Researchers measured Mg (heat of sublimation at 0 K, 0 K) and found that its cohesive energy is 1.5112 eV per atom. Researchers measured Ba (0 K) and found that its cohesive energy is 1.81 eV per atom. Researchers measured CsCl and found that its cohesive energy is 3.35 eV per atom. Researchers measured C and found that its cohesive energy is 7.369 eV per atom. When TiBr3 is measured, the cohesive energy is 3.41 eV per atom. Researchers measured Lu (0 K) and found that its cohesive energy is 4.43 eV per atom. When Ni is measured, the cohesive energy is 4.39 eV per atom. Researchers measured Au (fcc, sublimation energy) and found that its cohesive energy is 3.93 eV per atom. Researchers measured I (atomisation enthalpy from standard state) and found that its cohesive energy is 1.11 eV per atom. When Ge is measured, the cohesive energy is 3.7 eV per atom. Researchers measured Y (heat of sublimation to atoms) and found that its cohesive energy is 4.4 eV per atom. Researchers measured Rh and found that its cohesive energy is 5.78 eV per atom. When Si is measured, the cohesive energy is 4.64 eV per atom. When AlSb (enthalpy of atomisation) is measured, the cohesive energy is 3.6 eV per atom. When I (standard enthalpy of atomisation at 298 K, 298 K) is measured, the cohesive energy is 1.1073 eV per atom. Researchers measured GaP (F-43m, sphalerite, atomization enthalpy, 298 K) and found that its cohesive energy is 3.69 eV per atom. Researchers measured C and found that its cohesive energy is 7.39 eV per atom. Researchers measured Ag (Fm-3m, fcc, sublimation energy) and found that its cohesive energy is 2.95 eV per atom. When MgO is measured, the cohesive energy is 5.225 eV per atom. When InN (P63mc, wurtzite) is measured, the cohesive energy is 3.86 eV per atom. When Zn (298 K) is measured, the cohesive energy is 1.39 eV per atom. When W is measured, the cohesive energy is 8.7 eV per atom. Researchers measured Ge (Fd-3m, diamond structure) and found that its cohesive energy is 3.8 eV per atom. When W (sublimation enthalpy to monatomic gas, 298 K) is measured, the cohesive energy is 8.67 eV per atom.